By experiment, one obtains for Si3N4 (at 1 MHz, 298 K) a static permittivity of 8. By experiment, one obtains for NaAgMoO4 (ceramic, microwave frequency) a static permittivity of 7.9. By experiment, one obtains for PbTiO3 (film, epitaxial, (001) oriented, on Pt/MgO) a static permittivity of 97. Measurements on (K0.44Na0.52Li0.04)(Nb0.84Ta0.1Sb0.06)O3 (ceramic, textured) yield a static permittivity of 1570. Measurements on Al0.91Sc0.09N (film, c-textured film, near 2 GHz, along c) yield a static permittivity of 12.37. By experiment, one obtains for PbZrO3 (ceramic, small alternating voltage, 298 K) a static permittivity of 80. By experiment, one obtains for HfO2 (approximate value) a static permittivity of 21. Measurements on H2O (ice, 273 K) yield a static permittivity of 91.6. Measurements on AlN (ceramic, at 1 MHz, translucent commercial grade) yield a static permittivity of 8.9. By experiment, one obtains for Na0.375Bi0.625Ti0.75Mg0.125Hf0.125O3 (ceramic, 298 K) a static permittivity of 430. Measurements on Ta2O5 (amorphous, film, anodic oxide) yield a static permittivity of 27.6. Measurements on C (Fd-3m, diamond, very low frequency, 293 K) yield a static permittivity of 5.68. By experiment, one obtains for Ge (Fd-3m, diamond, 300 K) a static permittivity of 16.3. Measurements on Al2Si2O5(OH)4 (298 K) yield a static permittivity of 11.8. By experiment, one obtains for Bi0.7Ba0.3Fe0.7Ti0.3O3 (ceramic, doped with 1.0 mol% Mn) a static permittivity of 740. By experiment, one obtains for BaLa4Ti4O15 (ceramic, at microwave frequency) a static permittivity of 44.4. By experiment, one obtains for CeO2 a static permittivity of 21. By experiment, one obtains for LiNbO3 (128° Y-cut, X-propagating SAW substrate) a static permittivity of 35. By experiment, one obtains for LiTaO3 (R3c, along c) a static permittivity of 44. Measurements on Pb3MgNb2O9 (film, perovskite, sol-gel film, relaxor) yield a static permittivity of 1800. By experiment, one obtains for KCl (sylvite, static (infinite wavelength)) a static permittivity of 4.94. By experiment, one obtains for NaNO2 (orthorhombic, eps11, constant stress, along X) a static permittivity of 7.4. By experiment, one obtains for MgO (bulk) a static permittivity of 9.8. By experiment, one obtains for B (R-3m, β-rhombohedral, along c) a static permittivity of 10.24.